Measured properties

According to lab measurements, W (standard enthalpy of atomisation, 298 K) has a cohesive energy of 850 kJ/mol.

According to lab measurements, Rb (standard enthalpy of atomisation from standard state, not 0 K) has a cohesive energy of 82 kJ/mol.

According to lab measurements, U (standard enthalpy of vaporization to atoms) has a cohesive energy of 536 kJ/mol.

In the laboratory, Sb (atomization enthalpy at 298 K, 298 K) shows a cohesive energy of 262 kJ/mol.

According to lab measurements, Ba (heat of sublimation) has a cohesive energy of 171.8 kJ/mol.

In the laboratory, Mo (heat of sublimation at 25 C, 298 K) shows a cohesive energy of 664.5 kJ/mol.

In the laboratory, Li (sublimation enthalpy to monatomic gas at 298 K, 298 K) shows a cohesive energy of 159.4 kJ/mol.

In the laboratory, Ni (standard enthalpy of atomization at 298 K, 298 K) shows a cohesive energy of 430 kJ/mol.

According to lab measurements, La (atomization enthalpy at 298.15 K, not 0 K, 298.15 K) has a cohesive energy of 431 kJ/mol.

In the laboratory, Ca (atomisation enthalpy at 298 K, 298 K) shows a cohesive energy of 177.8 kJ/mol.

According to lab measurements, Pa (enthalpy of atomization at 298.15 K, 298.15 K) has a cohesive energy of 607 kJ/mol.

According to lab measurements, Ba (bcc, atomisation enthalpy at 298 K, 298 K) has a cohesive energy of 174.6 kJ/mol.

According to lab measurements, Ag (atomization energy) has a cohesive energy of 284.6 kJ/mol.

According to lab measurements, Hg (solid) has a cohesive energy of 62 kJ/mol.

In the laboratory, GeTe shows a cohesive energy of 589 kJ/mol.

According to lab measurements, Ni (Fm-3m, fcc, enthalpy of formation of monatomic gas) has a cohesive energy of 429 kJ/mol.

According to lab measurements, Au (enthalpy of atomization at 298.15 K, 298.15 K) has a cohesive energy of 366.1 kJ/mol.

According to lab measurements, Cs (enthalpy of sublimation) has a cohesive energy of 76.6 kJ/mol.

In the laboratory, Rb (sublimation enthalpy, 298 K) shows a cohesive energy of 84 kJ/mol.

According to lab measurements, Cu has a cohesive energy of 338 kJ/mol.

According to lab measurements, Pt has a cohesive energy of 564.6 kJ/mol.

According to lab measurements, Rb (atomisation enthalpy from standard state) has a cohesive energy of 82 kJ/mol.

In the laboratory, Os (sublimation enthalpy to monatomic gas at 298 K, 298 K) shows a cohesive energy of 791 kJ/mol.

According to lab measurements, Ba (enthalpy of atomization at room temperature, 298 K) has a cohesive energy of 182 kJ/mol.

According to lab measurements, Te (standard enthalpy of atomisation, 298 K) has a cohesive energy of 197 kJ/mol.

According to lab measurements, Pa (alpha, body-centred tetragonal, heat of sublimation at 25 C, 298 K) has a cohesive energy of 571 kJ/mol.

According to lab measurements, Cu has a cohesive energy of 337.4 kJ/mol.

According to lab measurements, Ra (heat of atomisation) has a cohesive energy of 159 kJ/mol.

In the laboratory, RbF (atomization energy of the solid, per formula unit) shows a cohesive energy of 710 kJ/mol.

In the laboratory, Sm (enthalpy of atomization at 298 K, 298 K) shows a cohesive energy of 206.7 kJ/mol.

According to lab measurements, Li (atomization enthalpy at 0 K, 0 K) has a cohesive energy of 158 kJ/mol.

According to lab measurements, Ca (enthalpy of atomisation at 298 K, 298.15 K) has a cohesive energy of 178.2 kJ/mol.